{"formula": "GaN (P63mc, wurtzite, 300 K)", "source": "experimental", "density [g/cm³]": 6.095}
{"formula": "Mn2Hg5 (specific gravity, pressed amalgam residue)", "source": "experimental", "density [g/cm³]": 12.823}
{"formula": "BN (F-43m, zincblende, experimental, not X-ray)", "source": "experimental", "density [g/cm³]": 3.45}
{"formula": "Na (printed as specific gravity, 293 K)", "source": "experimental", "density [g/cm³]": 0.97}
{"formula": "Al(OH)3 (gibbsite, mineral, from specific gravity)", "source": "experimental", "density [g/cm³]": 2.3}
{"formula": "SiO2 (quartz, mineral specific gravity)", "source": "experimental", "density [g/cm³]": 2.6}
{"formula": "ZnF2", "source": "experimental", "density [g/cm³]": 4.84}
{"formula": "MnUF6(H2O)3 (C2/c, monoclinic, X-ray density from lattice constants)", "source": "experimental", "density [g/cm³]": 4.398}